- Al6Si2O13 (Pbam, mullite, X-ray density, phase in fly ash sintered at 1200 C): density (experimental) 3.2 g/cm³
- Sm1.32Pb1.68Ge1.67Se7 (hexagonal, calculated from X-ray cell): density (experimental) 6.5 g/cm³
- Mg1.84Fe0.16SiO4 (olivine): density (experimental) 3.3 g/cm³
- (NH4)2SiF6 (cubic): density (experimental) 2 g/cm³
- Na2Ca2(CO3)3 (Amm2, shortite, 293 K): density (experimental) 2.6 g/cm³
- Cu: density (experimental) 8.8 g/cm³
- Mn11.55Pd65.45P23 (amorphous): density (experimental) 9.5 g/cm³
- LiIO3 (α, hexagonal, 293 K): density (experimental) 4.5 g/cm³
- Eu2O3: density (experimental) 7.3 g/cm³
- Cu(BrO3)2(H2O)6 (cubic): density (experimental) 2.6 g/cm³
- Cu (electrolytic conductor grade): density (experimental) 8.9 g/cm³
- Zn3(PO4)2(H2O)4: density (experimental) 3.1 g/cm³
- NiTi (martensite, typical value for wire): density (experimental) 6.5 g/cm³
- Se (monoclinic): density (experimental) 4.5 g/cm³
- Mg(H2O)6H3IO6 (Pc): density (experimental) 2.5 g/cm³
- (NH4)2PtCl6 (Fm-3m, I1_1 cubic): density (experimental) 3 g/cm³
- CdS (P63mc, wurtzite): density (experimental) 4.8 g/cm³
- Sr2ErSbO6 (tetragonal): density (experimental) 6.8 g/cm³
- ReO3 (cubic): density (experimental) 7.4 g/cm³
- Cu (Fm-3m, fcc (A1), 293 K): density (experimental) 8.9 g/cm³
- Th3N4 (rhombohedral, theoretical (full) density): density (experimental) 10 g/cm³
- Hf (hexagonal): density (experimental) 13 g/cm³
- HAl(UO2)(PO4)(OH)3(H2O)4 (ranunculite, monoclinic (pseudoorthorhombic), directly measured): density (experimental) 3.4 g/cm³
- Ho: density (experimental) 8.8 g/cm³